[lab-measured] Si3N4 (2p, for Si): core-level binding energy = 101.8 eV
[lab-measured] SnF2 (Sn 3d5/2, referenced to Au 4f5/2 at 87.0 eV, for Sn): core-level binding energy = 486.4 eV
[lab-measured] Mo (4s, for Mo): core-level binding energy = 62.1 eV
[lab-measured] Ta2O5 (Ta 4f, for Ta): core-level binding energy = 26.2 eV
[lab-measured] Sm (3d5/2, for Sm): core-level binding energy = 1083.4 eV
[lab-measured] Mo (N2,3, for Mo): core-level binding energy = 35 eV
[lab-measured] Lu (4s1/2, for Lu): core-level binding energy = 506 eV
[lab-measured] (In0.60Ga0.40)2O3 (film, 3d5/2, for In): core-level binding energy = 444.35 eV
[lab-measured] ZnO (1s, referenced to C 1s at 285.0 eV, for O): core-level binding energy = 530.4 eV
[lab-measured] Sb2O3 (3d5/2, for Sb): core-level binding energy = 530 eV
[lab-measured] CoP (Pnma, MnP type, 2p3/2, for P): core-level binding energy = 129.5 eV
[lab-measured] Pr (4d5/2, for Pr): core-level binding energy = 115.1 eV
[lab-measured] Zr0.65Ti0.35O2 (amorphous, film, 3d3/2, for Zr): core-level binding energy = 184.5 eV
[lab-measured] KAg(CN)2 (powder, 2p3/2, relative to vacuum, charging-corrected with C 1s = 290.0 eV, for K): core-level binding energy = 297.5 eV
[lab-measured] Sb2O5 (film, Sb 3d5/2, surface oxide on InSb, C 1s at 284.8 eV, for Sb): core-level binding energy = 530.9 eV
[lab-measured] MnO2 (1s, referenced to C 1s at 285.0 eV, for O): core-level binding energy = 530.2 eV
[lab-measured] Ho2O3 (3d3/2, for Ho): core-level binding energy = 1391 eV
[lab-measured] Co3O4 (film, 2p3/2, for Co): core-level binding energy = 779.82 eV
[lab-measured] Cr (2p3/2, for Cr): core-level binding energy = 574.6 eV
[lab-measured] WO2 (O 1s, average of database entries, for O): core-level binding energy = 530.7 eV
[lab-measured] CuO (2p3/2, for Cu): core-level binding energy = 933.6 eV
[lab-measured] Ag (4s, for Ag): core-level binding energy = 97.4 eV
[lab-measured] Ce (3s, for Ce): core-level binding energy = 1436 eV
[lab-measured] Tl (N6 (4f5/2), for Tl): core-level binding energy = 122 eV
[lab-measured] CuO (film, 1s, oxide layer on copper, for O): core-level binding energy = 529.3 eV
[lab-measured] K3Cr(NO)(CN)5(H2O) (N 1s, CN group, for N): core-level binding energy = 399 eV
[lab-measured] CsF (3p1/2, for Cs): core-level binding energy = 1065.3 eV
[lab-measured] Al(OH)3 (gibbsite, 2p, for Al): core-level binding energy = 74.1 eV
[lab-measured] V (2p1/2, for V): core-level binding energy = 519.8 eV
[lab-measured] LaTi0.8Cu0.2O3 (perovskite, O 1s, spent catalyst after H2 reduction and CO hydrogenation, for O): core-level binding energy = 529.2 eV
[lab-measured] SnO2 (film, 3d5/2, nanocrystalline sol-gel film, for Sn): core-level binding energy = 487.11 eV
[lab-measured] Ni (2p3/2, for Ni): core-level binding energy = 852.75 eV